Laboratory data

As measured, Zn3(BO3)2 (C2/c, monoclinic, Zn(2)-O(6), for Zn-O) is found to have a bond length of 2 Å.
As measured, ThCo (Cmcm, CrB type, for Th-Co) is found to have a bond length of 2.9 Å.
As measured, K2CrO4 (Pnma, orthorhombic, for Cr-O) is found to have a bond length of 1.6 Å.
LiCr3O8 (Cr(VI), tetrahedral, for Cr-O) was studied experimentally, and its bond length equals 1.7 Å.
As measured, BiPO4 (monazite, shortest of five Bi-O distances, for Bi-O) is found to have a bond length of 2.3 Å.
Co2SiO4 (Fd-3m, spinel, for Si-O) was studied experimentally, and its bond length equals 1.6 Å.
KMnO4 (for Mn-O) was studied experimentally, and its bond length equals 1.6 Å.
Er2RhSi3 (hP24-Er2RhSi3 type, intralayer, for Si-Si) was studied experimentally, and its bond length equals 2.3 Å.
As measured, TiO2 (Pbca, brookite, Ti-O(Ia) bond, for Ti-O, 298 K) is found to have a bond length of 2 Å.
CaF2 (Fm-3m, fluorite, for Ca-F) was studied experimentally, and its bond length equals 2.4 Å.
As measured, NSSbF6 (Pbca, for N-S, 293 K) is found to have a bond length of 1.4 Å.
As measured, CoSb2 (P21/c, arsenopyrite type, short metal-metal bond, for Co-Co, 298 K) is found to have a bond length of 3 Å.
(NH4)6Mo7O24(H2O)4 (mean, Mo to terminal O, for Mo-O) was studied experimentally, and its bond length equals 1.7 Å.
As measured, Kr (Fm-3m, fcc, for Kr-Kr) is found to have a bond length of 4 Å.
Fe3(SO4)4(H2O)14 (P-1, roemerite, S(2)-O(7), for S-O) was studied experimentally, and its bond length equals 1.5 Å.
As measured, BaZrO3 (perovskite, for Ba-O) is found to have a bond length of 3 Å.
As measured, PbCuAsO4 (P-1, for Cu-O) is found to have a bond length of 1.8 Å.
As measured, NbOCl2 (short metal-metal pair distance in paired chain, for Nb-Nb) is found to have a bond length of 3.1 Å.
As measured, Nd0.8Sr0.2Mn0.8Co0.2O3 (Pnma, powder, orthorhombic perovskite, mixed Mn/Co site to O2, mean, sol-gel sample, for Mn-O) is found to have a bond length of 2 Å.
As measured, Fe0.9Cu0.1NbO4 (P2/c, polycrystal, monoclinic, nominal composition, for Nb-O, 298 K) is found to have a bond length of 1.8 Å.
YBa2Cu3O6.95 (Pmmm, orthorhombic, Ba-O(1) bond, for Ba-O) was studied experimentally, and its bond length equals 2.7 Å.
(ICl2)(SbF6) (average within the cation, for I-Cl) was studied experimentally, and its bond length equals 2.3 Å.
Gd3(BO3)2F3 (C2/c, Gd1-F2, shortest to the fully ordered F site, for Gd-F, 293 K) was studied experimentally, and its bond length equals 2.4 Å.
Na12Mg7(SO4)13(H2O)15 (R-3, loeweite, S(1) site, shortest, for S-O) was studied experimentally, and its bond length equals 1.5 Å.